Task: give the experimental result for Ba4Zn1.6Co0.4Fe36O60 (U-type).
Answer: Curie temperature 673 K

Q: What Curie temperature has been measured for Sm6Mn23?
A: 439 K.